{"formula": "W2C (hcp)", "source": "experimental", "unit cell": "a = 2.97 Å, c = 4.72 Å"}
{"formula": "Se (beta, monoclinic, 298 K)", "source": "experimental", "unit cell": "a = 12.77 Å, b = 8.06 Å, c = 9.27 Å"}
{"formula": "Mn2Bi2Te5 (P-3m1)", "source": "experimental", "unit cell": "a = 4.29 Å, c = 17.15 Å"}
{"formula": "Mg3Ca(CO3)4 (huntite)", "source": "experimental", "unit cell": "a = 9.5 Å, c = 7.82 Å"}
{"formula": "NiS (P63/mmc, powder, β, NiAs type, quenched from 485 °C)", "source": "experimental", "unit cell": "a = 3.44 Å, c = 5.35 Å"}
{"formula": "Re3Cl9(H2O)13", "source": "experimental", "unit cell": "a = 11.25 Å, b = 16.3 Å, c = 13.79 Å"}
{"formula": "BaAl11.54O17.11N0.80 (hexagonal)", "source": "experimental", "unit cell": "a = 5.6 Å, c = 22.67 Å"}
{"formula": "Cs2NaCrCl6 (cubic)", "source": "experimental", "unit cell": "a = 10.2 Å"}
{"formula": "ThO2 (face-centered cubic)", "source": "experimental", "unit cell": "a = 5.59 Å"}
{"formula": "C (β-carbyne, hexagonal)", "source": "experimental", "unit cell": "a = 8.24 Å, c = 7.68 Å"}
{"formula": "CuCe3SiS7 (hexagonal)", "source": "experimental", "unit cell": "c = 5.77 Å"}
{"formula": "K2NaGaAs2", "source": "experimental", "unit cell": "a = 6.73 Å, b = 14.81 Å, c = 6.57 Å"}
{"formula": "NiFe0.25Cr1.75O4 (polycrystal, spinel, 298 K)", "source": "experimental", "unit cell": "a = 8.32 Å"}
{"formula": "Pr2Fe17 (R-3m, rhombohedral)", "source": "experimental", "unit cell": "a = 8.59 Å, c = 12.46 Å"}
{"formula": "BaUO4 (orthorhombic)", "source": "experimental", "unit cell": "a = 5.76 Å, b = 8.14 Å, c = 8.23 Å"}
{"formula": "CaEr0.5Ta0.5O3 (monoclinic perovskite)", "source": "experimental", "unit cell": "a = 4.02 Å, b = 4.01 Å, c = 4.02 Å"}
{"formula": "VSe (P63/mmc, B8_1)", "source": "experimental", "unit cell": "a = 3.66 Å, c = 5.99 Å"}
{"formula": "TmRu2Ge2 (I4/mmm, CeAl2Ga2 type)", "source": "experimental", "unit cell": "a = 4.2 Å, c = 9.8 Å"}
{"formula": "HfSe2 (P-3m1)", "source": "experimental", "unit cell": "c = 6.14 Å"}
{"formula": "Ni44.4Mn36.2Sn14.9Cu4.5 (Fm-3m, polycrystal, cubic Heusler austenite, 298 K)", "source": "experimental", "unit cell": "a = 5.99 Å"}
{"formula": "Na1.5SmGeSe4.25 (monoclinic, 100 K)", "source": "experimental", "unit cell": "a = 22.51 Å, b = 11.03 Å, c = 6.83 Å"}
{"formula": "Mn (I4/mmm, γ, face-centred tetragonal cell)", "source": "experimental", "unit cell": "a = 3.77 Å, c = 3.53 Å"}
{"formula": "SrGa2O4 (β)", "source": "experimental", "unit cell": "a = 8.39 Å, b = 9.02 Å, c = 10.7 Å"}
{"formula": "TiAl3 (I4/mmm, TiAl3 type)", "source": "experimental", "unit cell": "a = 3.85 Å, c = 8.6 Å"}